Laboratory data

| formula | refractive index, measured |
|---|---|
| ZnGeP2 (at 10000 nm, in the basal plane) | 3.1 |
| LiB3O5 (at 632.8 nm, n2, middle principal value) | 1.6 |
| Pb(UO2)4(PO4)2(OH)4(H2O)7 (Cmcm, at 589 nm, renardite, greatest principal value) | 1.7 |
| FeOOH (Pnma, at 589 nm, goethite, greatest principal value) | 2.4 |
| Ag (at 600 nm) | 0.06 |
| Ca3Al2(SiO4)3 (at 589 nm, garnet (grossularite)) | 1.7 |
| SrCl2(H2O)6 (at 589 nm, along c) | 1.5 |
| Si3N4 (amorphous, film, LPCVD at 700-850 C) | 2 |
| NaNH4SO4(H2O)2 (at 632.8 nm, lecontite, phase I, along b, 296 K) | 1.5 |
| LiNbO3 (wavelength within 546-633 nm, along c) | 2.2 |
| Fe2SiO4 (at 589 nm, fayalite, greatest principal value) | 1.9 |
| P2O5 (greatest principal value) | 1.6 |